Experimental results

## Fe2SiO4 (Fd-3m, spinel (γ), mean over 350-700 K, from measured thermal expansion, bulk modulus and heat capacity, 350 to 700 K)
Measured results
Grüneisen parameter: 1.29

## Co
Measured results
Grüneisen parameter: 1.87

## Fe3O4 (at normal volume (V/V0 = 1))
Measured results
Grüneisen parameter: 1.4

## H2 (P63/mmc, hcp, 75% ortho-H2, lattice, 4.2 K)
Measured results
Grüneisen parameter: 2.1

## K
Measured results
Grüneisen parameter: 1.4

## Bi2Te3
Measured results
Grüneisen parameter: 1.5

## Fe2SiO4 (600 K)
Measured results
Grüneisen parameter: 1.13

## Pb (298 K)
Measured results
Grüneisen parameter: 2.46

## Al2O3 (α)
Measured results
Grüneisen parameter: 1.32

## CsPbCl3 (Pm-3m, cubic perovskite, thermodynamic, 323 K)
Measured results
Grüneisen parameter: 1.526

## CsCl (Pm-3m, CsCl structure, low-temperature limit (T to 0 K))
Measured results
Grüneisen parameter: 1.98

## Ta
Measured results
Grüneisen parameter: 1.67

## Ar (Fm-3m, fcc, average over all phonon modes)
Measured results
Grüneisen parameter: 2.7

## CuCl (F-43m, zincblende)
Measured results
Grüneisen parameter: 0.891

## Mg (P63/mmc, hcp, 293 K)
Measured results
Grüneisen parameter: 1.55

## ZrSiO4 (I41/amd, zircon, from thermal expansion, bulk modulus and specific heat)
Measured results
Grüneisen parameter: 0.99

## Sn
Measured results
Grüneisen parameter: 2.3

## Y3Al5O12 (bcc, high-temperature limit)
Measured results
Grüneisen parameter: 1.3

## Ag (from thermal expansion, compressibility and heat capacity)
Measured results
Grüneisen parameter: 2.18

## CsBr (Pm-3m, CsCl structure, 293 K)
Measured results
Grüneisen parameter: 2.031

## Fe (heat capacity taken from Debye model, 298 K)
Measured results
Grüneisen parameter: 1.88

## C (Fd-3m, diamond)
Measured results
Grüneisen parameter: 1

## PbS (Fm-3m, NaCl type)
Measured results
Grüneisen parameter: 2

## Cr0.95V0.05 (Im-3m, bcc, 293 K)
Measured results
Grüneisen parameter: 1.45

## SiO2 (amorphous, 293 K)
Measured results
Grüneisen parameter: 0.03

## CsBr (Pm-3m, CsCl structure, high-temperature limit)
Measured results
Grüneisen parameter: 2

## CaCO3 (R-3c, calcite, thermodynamic, with Hill average bulk modulus, 298 K)
Measured results
Grüneisen parameter: 0.556

## Pb
Measured results
Grüneisen parameter: 2.78

## NaCl (from measured bulk modulus, expansion and heat capacity, 449 K)
Measured results
Grüneisen parameter: 1.646

## KBr (283 K)
Measured results
Grüneisen parameter: 1.49

## SiO2 (amorphous, fused silica)
Measured results
Grüneisen parameter: 0.03

## NaF (Fm-3m, rock salt, from expansion, bulk modulus, heat capacity, 300 K)
Measured results
Grüneisen parameter: 1.503